Values from experiment

[measured] InN (film, 7e+16 carriers per cm³, n-type, polycrystalline, sputtered from fully nitrided target, Hall): electron mobility = 3980 cm²/(V s)
[measured] In0.9Eu0.1Sb (film, 9.7e+16 carriers per cm³, n-type, MBE grown at 280 C, Hall, 300 K): electron mobility = 120 cm²/(V s)
[measured] PtSb2 (lightly doped, 300 K): electron mobility = 200 cm²/(V s)
[measured] Bi12SiO20 (I23, drift, 80 K): electron mobility = 0.029 cm²/(V s)
[measured] GaAs (low field, intrinsic or lightly doped, 300 K): electron mobility = 8500 cm²/(V s)
[measured] In0.18Ga0.82Sb (film, 5.6e+15 carriers per cm³, n-type LPE layer, temperature not stated in table): electron mobility = 15800 cm²/(V s)
[measured] Ga0.90Al0.10Sb (film, n-type, Te-doped, apparent mobility, Hall, 77 K): electron mobility = 2350 cm²/(V s)
[measured] Al0.38Ga0.62N (film, 1.1e+19 carriers per cm³, n-type, undoped, as grown by MOCVD, Hall, 298 K): electron mobility = 1.9 cm²/(V s)
[measured] InP (3e+17 carriers per cm³, n-type, Ge-doped, 297 K): electron mobility = 2320 cm²/(V s)
[measured] GaSb (F-43m, zincblende): electron mobility = 3750 cm²/(V s)
[measured] Si (at doping of 1e16 cm-3, 298 K): electron mobility = 1100 cm²/(V s)
[measured] C (Fd-3m, film, diamond, phosphorus-doped, homoepitaxial PECVD, Hall, 300 K): electron mobility = 660 cm²/(V s)
[measured] Si0.9963C0.0037 (film, P-doped, tensile strained, about 5e19 cm-3 interstitial C, Hall, 77 K): electron mobility = 1220 cm²/(V s)
[measured] ZnS (P63mc, wurtzite): electron mobility = 100 cm²/(V s)
[measured] Ga0.44In0.56As (polycrystal, 5.3e+15 carriers per cm³, as-grown, Hall, 300 K): electron mobility = 6570 cm²/(V s)
[measured] ZnSe (F-43m, zinc blende, approximate): electron mobility = 400 cm²/(V s)
[measured] ZnSnO3 (amorphous, film, equal parts ZnO and SnO2): electron mobility = 30 cm²/(V s)
[measured] GaN (film, 2e+17 carriers per cm³, n-type, 13 um HVPE film on sapphire, effective value including conductive interface layer, Hall, 300 K): electron mobility = 452 cm²/(V s)
[measured] GaN (film, 6e+16 carriers per cm³, nominally undoped, 4 um thick on sapphire, Hall, 300 K): electron mobility = 780 cm²/(V s)
[measured] ZnSe (cubic, approximate value, 300 K): electron mobility = 380 cm²/(V s)
[measured] InSb (F-43m, zincblende, intrinsic, 77 K): electron mobility = 1000000 cm²/(V s)
[measured] In2O3 (film, n-type): electron mobility = 70 cm²/(V s)
[measured] In2Te3 (F-43m, sphalerite, high-temperature, approximate, 298 K): electron mobility = 10 cm²/(V s)
[measured] InP (film, MOVPE epitaxial layer, 77 K): electron mobility = 10000 cm²/(V s)
[measured] GaN (film, 7e+18 carriers per cm³, wurtzite, n-type, on A-plane sapphire, 15 min nitridation): electron mobility = 119 cm²/(V s)
[measured] ZnO (film, 1.3e+20 carriers per cm³, In-doped 2 wt%, annealed in H2 at 400 C): electron mobility = 13 cm²/(V s)
[measured] Fe0.999Ir0.001Si2 (Cmce, polycrystal, 2.5e+19 carriers per cm³, β, n-type, sintered, about 95% dense, Hall, 300 K): electron mobility = 0.19 cm²/(V s)
[measured] Si0.9959C0.0041 (film, P-doped, tensile strained, about 1e19 cm-3 interstitial C, Hall, 77 K): electron mobility = 2020 cm²/(V s)
[measured] InAs (representative value, 298 K): electron mobility = 30000 cm²/(V s)
[measured] HgIn2Te4 (3e+15 carriers per cm³): electron mobility = 200 cm²/(V s)
[measured] HgTe (intrinsic, 298 K): electron mobility = 25000 cm²/(V s)
[measured] ZnO (film, 3e+16 carriers per cm³, n-type, PLD on glass, grain-boundary limited, 298 K): electron mobility = 0.7 cm²/(V s)